The band gap is 0 eV for Ce3Al11 and 0 eV for cerium mononitride.